composition & method & unit cell \\
\hline
SiO2 (low tridymite, orthorhombic) & experiment & a = 9.91 Å, b = 17.18 Å, c = 16.3 Å \\
Ni3Sn4 & experiment & a = 12.199 Å \\
Ba0.6Sr0.4Fe10MnTiO19 (P63/mmc, powder, M-type hexaferrite, milled 50 h, calcined at 1000 C, 75-100 nm grains) & experiment & a = 5.899 Å, c = 23.168 Å \\
Li (P63/mmc, α, hcp, phase stable below -193 C) & experiment & a = 3.111 Å \\
Ti11.37V83.32Fe4.12Zr1.19 (Im-3m, bcc, main phase of as-cast two-phase alloy, composition by EDS) & experiment & a = 3.062 Å \\
Sm2S3 (I-43d, γ, Th3P4 type) & experiment & a = 8.465 Å \\
Mn68.9Ni28.8Sn2.3 (powder, fcc γ, post-annealed, secondary phase in Mn50Ni40Sn10, 298 K) & experiment & a = 3.711 Å \\
Fe0.064Pd0.936 (cF4) & experiment & a = 3.887 Å \\
CuF2 (monoclinic) & experiment & a = 4.599 Å, b = 4.546 Å, c = 3.307 Å \\
Yb2Ni15B9 (298 K) & experiment & a = 15.925 Å \\
Bi2Sr2Ca2Cu3O10 (2223, orthorhombic subcell of modulated structure, 298 K) & experiment & a = 5.41 Å, b = 5.43 Å, c = 36.8 Å \\
NbC (fcc, 298 K) & experiment & a = 4.47 Å \\
HfW2 (Fd-3m, MgCu2 type) & experiment & a = 7.556 Å \\
NbGa3 (I4/mmm, TiAl3 type, face-centred tetragonal cell) & experiment & a = 5.378 Å \\
TiTc (Pm-3m, CsCl type, annealed at 700 °C) & experiment & a = 3.091 Å \\
Ag2S (Im-3m, argentite) & experiment & a = 4.86 Å \\
Al2SiO5 (sillimanite) & experiment & a = 7.5 Å, b = 7.7 Å, c = 5.8 Å \\
PtFe3N (perovskite-like, M on 1a corner site) & experiment & a = 3.857 Å \\
TbP5O14 (type I) & experiment & a = 12.91 Å, b = 8.887 Å, c = 8.728 Å \\
In0.2234Sn0.7766 (γ, simple hexagonal) & experiment & a = 3.216 Å, c = 2.998 Å \\
Ga2ZnO4 (cubic) & experiment & a = 8.34 Å \\
Ho4Al2O9 & experiment & a = 7.37 Å, b = 10.5 Å, c = 10.99 Å \\
AlNi2Si (P213, B20) & experiment & a = 4.537 Å \\
Pd5Al4Ge (P213, B20) & experiment & a = 4.87 Å \\